composition	heat capacity (experimental) [J/(mol K)]
UO2 (fcc, 298 K)	63.6
Mn3O4 (298 K)	148
P4S7 (P21/c, 298 K)	242.3
In (mean over range, 273 to 373 K)	27.36
SrBi2O4 (298.15 K)	155.6
SrWO4 (I41/a, tetragonal, 298 K)	125.5
LiI (Fm-3m, rock salt, 295 K)	50.2
MgSO4 (298 K)	96.27
S (298 K)	23
Ir (mean over range, 273 to 373 K)	26
MoO3 (Pnma, orthorhombic, 298 K)	75
GeTe (298 K)	52.51
TeCl4 (298 K)	138.9
SeO2 (P42/mbc, tetragonal, 298.15 K)	58.1
Pt (mean over range, 273 to 373 K)	26.12
CrB2 (298.15 K)	53.64